{"formula": "MoB (β, rhombic)", "source": "experimental", "resistivity [μΩ cm]": 25}
{"formula": "Cu0.854Zn0.146 (polycrystal, 350 K)", "source": "experimental", "resistivity [μΩ cm]": 5}
{"formula": "Ag (heat-treated wire, zero field, RRR 214, 300 K)", "source": "experimental", "resistivity [μΩ cm]": 1.6}
{"formula": "Nb (bcc, 293 K)", "source": "experimental", "resistivity [μΩ cm]": 17}
{"formula": "Pt (bulk value)", "source": "experimental", "resistivity [μΩ cm]": 11}
{"formula": "Pb (film, electrodeposited from fluoborate bath, 298 K)", "source": "experimental", "resistivity [μΩ cm]": 23}
{"formula": "Yb (ideal, residual resistivity subtracted, 295 K)", "source": "experimental", "resistivity [μΩ cm]": 26}
{"formula": "Cu (293 K)", "source": "experimental", "resistivity [μΩ cm]": 1.7}
{"formula": "Rh (conductivity, 87 K)", "source": "experimental", "resistivity [μΩ cm]": 0.7}
{"formula": "CrN (fcc)", "source": "experimental", "resistivity [μΩ cm]": 640}
{"formula": "Rh (soft, 293 K)", "source": "experimental", "resistivity [μΩ cm]": 4.3}
{"formula": "Cu (polycrystal, annealed commercial-purity standard, 293 K)", "source": "experimental", "resistivity [μΩ cm]": 1.7}